CrTe (low-temperature saturation value) by measurement -> saturation moment per atom 1.2 μB
Ni (derived from saturation magnetisation) by measurement -> saturation moment per atom 0.54 μB
Ni2MnSn (Fm-3m, Heusler) by measurement -> saturation moment per atom 0.922 μB
Gd0.91Pr0.09 (hcp, actual Pr content 8.8%, extrapolated against 1/H, along b, 4.5 K) by measurement -> saturation moment per atom 6.63 μB
GdFe10Cr2 (I4/mmm, ThMn12 type, 293 K) by measurement -> saturation moment per atom 0.869 μB
CdCr2Se4 (Fd-3m, spinel, 4.2 K) by measurement -> saturation moment per atom 0.86 μB
Ni (cubic) by measurement -> saturation moment per atom 0.62 μB
Co0.65Ni0.35 (fcc, 298 K) by measurement -> saturation moment per atom 1.342 μB
Cd0.8In0.2Co0.2Cr1.8S4 (Fd-3m, spinel) by measurement -> saturation moment per atom 0.567 μB
MgFe2O4 (Fd-3m, spinel, rapidly quenched) by measurement -> saturation moment per atom 0.319 μB
Fe16N2 (α'') by measurement -> saturation moment per atom 2.09 μB
SmFe6Co4SiC0.5 (I41/amd, powder, BaCd11 type, 4.2 K) by measurement -> saturation moment per atom 0.912 μB